Pd (at 10000 nm, smooth surface, 298 K) by measurement -> reflectance 97 %
FeAsS (at 540 nm, arsenopyrite, minimum) by measurement -> reflectance 50 %
Cu0.58Ni0.42 (at 589.3 nm, composition converted from 40 vol% Ni) by measurement -> reflectance 56.2 %
Au (film, at 600 nm, evaporated) by measurement -> reflectance 91.9 %
VS4 (C2/c, at 580 nm, patronite, R2, maximum of anisotropic section) by measurement -> reflectance 31.4 %
TlBr (at 23000 nm, residual-ray band) by measurement -> reflectance 15.1 %
V2O3 (karelianite, visible light) by measurement -> reflectance 18 %
Au (at 12400 nm, electropolished) by measurement -> reflectance 99.5 %
AgBiTe2 (at 580 nm, volynskite, R1, minimum for anisotropic grain) by measurement -> reflectance 54 %
Ag (film, at 650 nm, freshly evaporated opaque film) by measurement -> reflectance 98.8 %
Ag (at 280 nm) by measurement -> reflectance 25.2 %
PdCuBiS3 (Pnma, at 546 nm, malyshevite, R1 polarisation) by measurement -> reflectance 36.3 %